Cs2CdSn3Se8
Bandgap: 2.16 eV

EuCdGeS4
Bandgap: 2.5 eV

tricadmium diphosphide (Cd3P2)
Bandgap: 0.55 eV

cadmium silicon phosphide (CdSiP2)
Bandgap: 2.2 eV